composition	resistivity (measured) [μΩ cm]
Th (273 K)	13.9
Au0.684Pd0.316 (80 wt% Au, 100 K)	11.23
Cu31Sn8 (298 K)	49.4
Ni0.7795Fe0.1489Cu0.0468Mo0.0248	58
Ir (Fm-3m, fcc, 273 K)	4.85
C (P63/mmc, graphite, natural single crystal, zero field, in the basal plane, 300 K)	37
Mn0.05Ti0.95O (Fm-3m, ceramic, NaCl type, conductivity, metallic, 298 K)	434.8
ZrC0.90 (298 K)	96
Pt (electrical conductivity)	10.9
Ga (α, 295 K)	14.9
Al (annealed, 293 K)	2.65
U (α, 99.93% pure, rolled, prolonged anneal at 600 C, 273 K)	28.8